Values from experiment

| composition | core-level binding energy [eV], experimental |
|---|---|
| WO3 (4f7/2, W6+ literature value, for W) | 35.8 |
| Fe2O3 (film, 2p3/2, approximate, surface oxide on iron and steel, for Fe) | 710.8 |
| AlSb (3d5/2, for Sb) | 528.8 |
| LiCl (Cl 2p, for Cl) | 199 |
| Re (4s, for Re) | 625 |
| NaCl (2p, C 1s = 285.0 eV reference, for Cl) | 198.4 |
| Tb2O3 (3d5/2, for Tb) | 1242 |
| W (5s, for W) | 75.6 |
| SiO2 (O 2s, for O) | 25.4 |
| W (4d3/2, for W) | 259 |
| RbCl (3s1/2, for Cl) | 16.3 |
| KBr (3p3/2, for Br) | 183.4 |